| composition | activation energy of diffusion [kcal/mol], experimental |
|---|---|
| Ti0.82Cr0.18 (for Cr, 1173 to 1473 K) | 44 |
| Fe0.8959Mn0.1041 (polycrystal, for Fe, 1263 to 1573 K) | 66 |
| Ti (polycrystal, α, for C, 873 to 1073 K) | 30 |
| Fe0.8512Ni0.1488 (for Ni, 1425 to 1673 K) | 76 |
| UO2.002 (for O, 823 to 1073 K) | 65 |
| Ta (bcc, <0.15 at% O, below 400 °C, for O) | 26 |
| SiO2 (amorphous, silica glass, fitted as D = D0 T exp(-Q/RT), for He, 297 to 1311 K) | 4.8 |
| KAlSi3O8 (orthoclase, natural homogeneous orthoclase, for Ar) | 44 |